composition, source, zone-centre LO phonon [meV]
"TlCl (from hot-exciton oscillation period, 1.8 K)", measured, 22
KBr, measured, 21
NaI (300 K), measured, 22
"InSb (F-43m, zinc blende, 300 K)", measured, 24
"ZnO (P63mc, wurtzite)", measured, 73
InP (6 K), measured, 43
"ZnO (low temperature, from luminescence)", measured, 72
InAs0.2Sb0.8, measured, 23
AlN (A1), measured, 110
GaN, measured, 91
CdTe, measured, 21